Experimental results

MgCl2(NH3) was studied experimentally, and its formation enthalpy equals -777 kJ/mol.

AgNO3 (298 K) was studied experimentally, and its formation enthalpy equals -124.4 kJ/mol.

As measured, CuTlSe2 (298 K) is found to have a formation enthalpy of -97.2 kJ/mol.

As measured, Fe4N (298 K) is found to have a formation enthalpy of -10.7 kJ/mol.

As measured, CuFe2O4 (tetragonal, 298 K) is found to have a formation enthalpy of -969 kJ/mol.

ZnSO4(H2O) (298 K) was studied experimentally, and its formation enthalpy equals -1299 kJ/mol.

CdSO4(H2O) (monoclinic, 298 K) was studied experimentally, and its formation enthalpy equals -1240 kJ/mol.

As measured, MgTe (P63mc, wurtzite (B4), 298 K) is found to have a formation enthalpy of -208 kJ/mol.